Laboratory data

compound	Vickers hardness (lab-measured) [GPa]
BaZrO3 (cubic perovskite)	5